Measured properties

According to lab measurements, PbF2 (orthorhombic) has a formation enthalpy of -677 kJ/mol.
In the laboratory, MnTe (298 K) shows a formation enthalpy of -109 kJ/mol.
According to lab measurements, CsWF6 has a formation enthalpy of -2250 kJ/mol.
According to lab measurements, FeCl2 (298 K) has a formation enthalpy of -342 kJ/mol.
According to lab measurements, ZrC (Fm-3m, cubic, NaCl-type) has a formation enthalpy of -185 kJ/mol.
According to lab measurements, TiO2 (rhombic form) has a formation enthalpy of -912 kJ/mol.
In the laboratory, CaC2 shows a formation enthalpy of -63 kJ/mol.
According to lab measurements, Ti3O5 (α, 298 K) has a formation enthalpy of -2460 kJ/mol.